Measured properties

Task: give the experimental result for CdS (donor (0/+), substitutional on cation site, for Cr).
Answer: defect level above the valence band 1.47 eV

Q: What defect level above the valence band has been measured for SiC (F-43m, 3C, acceptor, carbon site, for B)?
A: 0.73 eV.

Task: give the experimental result for GaAs (deep acceptor, for Ni).
Answer: defect level above the valence band 0.35 eV

Q: What defect level above the valence band has been measured for Si (unstable configuration, electron-irradiated, boron-doped pulled crystal, for interstitial-boron complex, 21 K)?
A: 0.53 eV.

Q: What defect level above the valence band has been measured for GaAs (double donor, plastically deformed, for As antisite on Ga site, 6 K)?
A: 0.52 eV.

Q: What defect level above the valence band has been measured for C (Fd-3m, diamond, V0/V- transition, for vacancy)?
A: 2.85 eV.

Task: give the experimental result for GaN (acceptor, for Li).
Answer: defect level above the valence band 0.75 eV

Q: What defect level above the valence band has been measured for Ge (acceptor, first level (Zn-), for Zn)?
A: 0.033 eV.

Task: give the experimental result for AlN (acceptor, Mn 3+/2+, for Mn).
Answer: defect level above the valence band 2.6 eV

Task: give the experimental result for GaAs (acceptor, for Si).
Answer: defect level above the valence band 0.22 eV

Task: give the experimental result for GaAs (acceptor, at 0 K, for Fe).
Answer: defect level above the valence band 0.52 eV

Task: give the experimental result for GaN (Fe2+ or Fe3+ related, for Fe).
Answer: defect level above the valence band 3 eV

Task: give the experimental result for GaAs (acceptor, approximate value, for Fe).
Answer: defect level above the valence band 0.5 eV

Task: give the experimental result for Ge (acceptor, lower level, for Hg).
Answer: defect level above the valence band 0.09 eV

Task: give the experimental result for GaN (film, acceptor, activation energy in p-type films before irradiation, for Mg).
Answer: defect level above the valence band 0.15 eV

Q: What defect level above the valence band has been measured for GaP (F-43m, zincblende, acceptor, Ga site, for Mg)?
A: 0.0599 eV.

Task: give the experimental result for Si (p-type, for vacancy).
Answer: defect level above the valence band 0.13 eV

Task: give the experimental result for InSb (acceptor, one of two Cu levels, for Cu).
Answer: defect level above the valence band 0.056 eV

Task: give the experimental result for Si (donor, for W).
Answer: defect level above the valence band 0.4 eV

Task: give the experimental result for SiC (P63mc, 6H, deep B acceptor, upper level of doublet, B-diffused junction, for B).
Answer: defect level above the valence band 0.73 eV

Task: give the experimental result for Ge (donor, substitutional, for Ag).
Answer: defect level above the valence band 0.035 eV

Task: give the experimental result for Si (shallow acceptor, for B).
Answer: defect level above the valence band 0.0444 eV

Task: give the experimental result for SiC (P63mc, 6H, acceptor, for Sc).
Answer: defect level above the valence band 0.24 eV

Task: give the experimental result for InP (film, deep acceptor, Co3+/Co2+ transition, for Co).
Answer: defect level above the valence band 0.32 eV

Task: give the experimental result for Si (double donor +/++, interstitial, for Ti).
Answer: defect level above the valence band 0.27 eV

Q: What defect level above the valence band has been measured for Si (donor, for Fe-Ga pair)?
A: 0.24 eV.

Task: give the experimental result for GaAs (acceptor, substitutional, for Mn).
Answer: defect level above the valence band 0.112 eV

Task: give the experimental result for Ge (acceptor, for Al).
Answer: defect level above the valence band 0.0111 eV

Task: give the experimental result for Si (donor (0/+), interstitial, for Mn).
Answer: defect level above the valence band 0.75 eV

Task: give the experimental result for Si (donor, Ag(D) centre, for Ag).
Answer: defect level above the valence band 0.34 eV

Task: give the experimental result for Ge (acceptor, lower of two Ni levels, for Ni).
Answer: defect level above the valence band 0.23 eV

Q: What defect level above the valence band has been measured for Si (ion-implanted at Si-SiO2 interface, for Hg)?
A: 0.39 eV.